Reported measurements

- MoO2(PO3)2 (orthorhombic): unit cell (lab-measured) a = 7.68 Å, b = 7.43 Å, c = 4.89 Å
- K1.50Al11.0O17.25 (P63/mmc, β-alumina): unit cell (lab-measured) a = 5.6 Å, c = 22.73 Å
- Ag3Pb10Sb8As11S40 (barikaite): unit cell (lab-measured) a = 8.52 Å
- Cs2PbCu(NO2)6 (Fm-3, α, 420 K): unit cell (lab-measured) a = 10.97 Å
- Ca2Fe5(Si8O22)(OH)2 (ferrotremolite (tremolite type)): unit cell (lab-measured) a = 9.97 Å, b = 18.34 Å, c = 5.3 Å
- Eu(OH)MoO4 (anhydrous, hydrothermally grown): unit cell (lab-measured) a = 5.3 Å, b = 12.54 Å, c = 6.73 Å
- Sn24P19.3Br8 (Pm-3n, type I clathrate): unit cell (lab-measured) a = 10.81 Å
- KCa4(BO3)3: unit cell (lab-measured) a = 10.63 Å, b = 11.52 Å, c = 6.52 Å
- Nb0.622Rh0.378 (P42/mnm, σ): unit cell (lab-measured) a = 9.81 Å, c = 5.07 Å
- Nb5Ga4 (P63/mcm, Ga4Ti5 type): unit cell (lab-measured) a = 7.96 Å, c = 5.41 Å
- Bi12(Bi0.5Fe0.5)O19.5 (I23, sillenite type): unit cell (lab-measured) a = 10.18 Å
- GdZn (Pm-3m, CsCl type): unit cell (lab-measured) a = 3.6 Å
- La0.88Ce0.12FeO3 (powder, orthorhombic perovskite): unit cell (lab-measured) a = 5.56 Å, b = 7.86 Å, c = 5.55 Å
- YbPbTe2 (orthorhombic, existence of compound disputed): unit cell (lab-measured) a = 4.76 Å, b = 9.64 Å, c = 11.28 Å
- P (Hittorf (violet), monoclinic): unit cell (lab-measured) a = 9.19 Å, b = 9.13 Å
- Mg3Cd (P63/mmc, D0_19, phase below 160 °C): unit cell (lab-measured) a = 6.26 Å, c = 5.07 Å